AgCl (for Cl) by measurement -> diffusion prefactor D0 133 cm²/s
Cr0.69Fe0.31 (for Cr, 1273 to 1548 K) by measurement -> diffusion prefactor D0 24.6 cm²/s
Cu (polycrystal, for Hg) by measurement -> diffusion prefactor D0 0.35 cm²/s
NiAl (Pm-3m, B2, for Ni) by measurement -> diffusion prefactor D0 0.35 cm²/s
Mo (for W, 1973 to 2533 K) by measurement -> diffusion prefactor D0 1.7 cm²/s
Hf (P63/mmc, α (hcp), first of two values listed, for Hf) by measurement -> diffusion prefactor D0 0.86 cm²/s
Fe0.703Ni0.297 (polycrystal, for Ni, 1258 to 1578 K) by measurement -> diffusion prefactor D0 2.36 cm²/s
H2 (solid, self-diffusion, uncertainty at least 100%, for H2, 10 to 14 K) by measurement -> diffusion prefactor D0 0.003 cm²/s